Os2Y has no gap: it is a metal. YSe is a metal, with no gap. YZn has no gap: it is a metal. What is the gap of Pt2Y3? It has none, as it is a metal.